Experimental results

## Ho0.5Dy0.5 (onset of helical order)
Experimental results
Néel temperature: 160 K

## U2Os3Al9 (Y2Co3Ga9 type)
Experimental results
Néel temperature: 7 K

## FeF3 (powder, rhombohedral)
Experimental results
Néel temperature: 363 K

## EuFe2As2 (I4/mmm, ThCr2Si2 type, ordering of Eu2+ moments, approximate)
Experimental results
Néel temperature: 20 K

## Er0.7Pr0.3 (polycrystal)
Experimental results
Néel temperature: 38.7 K

## Cr (Im-3m, bcc)
Experimental results
Néel temperature: 313 K

## FeOOH (film, γ (lepidocrocite), ultrathin oxide film from 27 desorbed Langmuir-Blodgett monolayers, onset of ordering on cooling)
Experimental results
Néel temperature: 65 K

## UCr2Si2 (I4/mmm, ThCr2Si2 type)
Experimental results
Néel temperature: 27 K

## CoAl2O4 (spinel)
Experimental results
Néel temperature: 4.8 K

## Mn0.8Ni0.2
Experimental results
Néel temperature: 438 K

## LaMnO3 (approximate)
Experimental results
Néel temperature: 140 K

## FeO (NaCl structure)
Experimental results
Néel temperature: 198 K